Measurements on Ge (diamond, atomisation enthalpy at 298 K, 298 K) yield a cohesive energy of 376.6 kJ/mol.

By experiment, one obtains for Nd (enthalpy of atomisation) a cohesive energy of 327.6 kJ/mol.